Cu (RRR=50, 160 K) | experimental | thermal conductivity 406 W/(m K)